{"formula": "Br (solid, at 298.15 K or the melting point, whichever is lower)", "source": "measured", "cohesive energy [eV per atom]": 1.2}
{"formula": "LiCl (Fm-3m, NaCl type)", "source": "measured", "cohesive energy [eV per atom]": 3.6}
{"formula": "AlAs", "source": "measured", "cohesive energy [eV per atom]": 3.8}
{"formula": "Co (heat of sublimation)", "source": "measured", "cohesive energy [eV per atom]": 4.4}
{"formula": "Ga (sublimation energy)", "source": "measured", "cohesive energy [eV per atom]": 2.8}